Experimental results

composition	melting point (measured) [°C]
Ag2S	832
NaI	661.8